Measured properties

Zr0.9Y0.2O2.1 (at 589 nm, cubic, ZrO2-10 mol% Y2O3) | experimental | refractive index 2.2
H2O (ice, visible light, bubble-free ice) | experimental | refractive index 1.31
CdTe (at 23350 nm, cubic (-43m)) | experimental | refractive index 2.58
CaV2O6(H2O)4 (at 589 nm, rossite, greatest principal value) | experimental | refractive index 1.84
CdS (at 515 nm, hexagonal 6mm, along c) | experimental | refractive index 2.726
InAs (near the band gap, on its long-wavelength side, 300 K) | experimental | refractive index 3.5
GaAs (at 600 nm) | experimental | refractive index 3.91
Bi4(GeO4)3 (cubic -43m) | experimental | refractive index 2.07
Se (amorphous, at 398.1 nm, glassy) | experimental | refractive index 2.88
Au (at 405 nm) | experimental | refractive index 1.34
BiAsO4 (at 589 nm, monoclinic, middle principal value) | experimental | refractive index 2.15
La2S3 (at 589 nm) | experimental | refractive index 2.85
Pb3Mn(AsO3)2(AsO2(OH)) (Pc, at 589 nm, trigonite, middle principal value) | experimental | refractive index 2.1
Cu2(OH)3Cl (at 589 nm, atacamite, middle principal value) | experimental | refractive index 1.86
Er4(SiO4)3 (at 589 nm, middle principal value) | experimental | refractive index 1.8
CaLa2Si2O8 (at 589 nm, hexagonal, along c) | experimental | refractive index 1.874
KNO3 (at 589 nm, niter, orthorhombic, greatest principal value) | experimental | refractive index 1.504
GaP (at 5000 nm) | experimental | refractive index 3.004
CuAl4(SO4)(OH)12(H2O)3 (P21, at 589 nm, chalcoalumite, greatest principal value) | experimental | refractive index 1.532
LaF3 (at 404.65 nm, along c) | experimental | refractive index 1.6118
ZnSe (at 1500 nm, 298 K) | experimental | refractive index 2.45
Ca4Si2O7F2 (at 589 nm, middle principal value) | experimental | refractive index 1.595
NaH2PO4(H2O) (at 589 nm, least principal value, 298 K) | experimental | refractive index 1.456
Al2O3 (ruby, Cr-doped laser crystal, in the basal plane) | experimental | refractive index 1.763
CuCaSiO4(H2O)2 (at 589 nm, stringhamite, greatest principal value) | experimental | refractive index 1.729
NH4H2PO4 (at 694.3 nm, along c) | experimental | refractive index 1.476
K0.95Li0.05Ta0.22Nb0.78O3 (at 633 nm, tetragonal perovskite, poled along [001], in the basal plane, 298 K) | experimental | refractive index 2.3
(Na3PO4(H2O)11)4NaNO3 (at 589 nm, along c) | experimental | refractive index 1.45
KAlSi3O8 (at 589 nm, feldspar, greatest principal value) | experimental | refractive index 1.526
Ca2B5SiO9(OH)5 (at 589 nm, howlite) | experimental | refractive index 1.598
Ag (film, at 600 nm, evaporated on glass, annealed or aged) | experimental | refractive index 0.06
Ca0.95Yb0.05F2.05 (Fm-3m, ceramic, at 589 nm, fluorite) | experimental | refractive index 1.4468